Some typical values of the forbidden gap are 9.0 eV for boron trioxide and 3.6 eV for stannic oxide.